In the laboratory, CdS (film, as-deposited) shows an optical gap of 2.38 eV.

In the laboratory, Zn0.97Cr0.01In0.02O (film, nominal 1% Cr, 2% In codoping, direct, Tauc plot) shows an optical gap of 3.1 eV.

According to lab measurements, ZnO (film, direct; SILAR film annealed at 450 C in 4.5 litre/min oxygen, UV-VIS absorbance Tauc plot, 298 K) has an optical gap of 3.26 eV.

According to lab measurements, Ga2O3 (β, absorption edge, E parallel to [010], along [010]) has an optical gap of 4.85 eV.